Measured properties

CaMoO4 (I41/a, powellite) was studied experimentally, and its density equals 4.34 g/cm³.
As measured, UO2 (theoretical (full) density) is found to have a density of 10.97 g/cm³.
Zn2(SeO3)Cl2 (α, orthorhombic) was studied experimentally, and its density equals 3.64 g/cm³.
ZrO2 (P21/c, baddeleyite) was studied experimentally, and its density equals 5.739 g/cm³.
As measured, Mg4(CO3)3(OH)2(H2O)3 (hydromagnesite) is found to have a density of 2.24 g/cm³.
SrHo2S4 (orthorhombic) was studied experimentally, and its density equals 5.37 g/cm³.
As measured, Au0.831Ag0.169 is found to have a density of 17.6 g/cm³.
K2SnF6(H2O) was studied experimentally, and its density equals 3.05 g/cm³.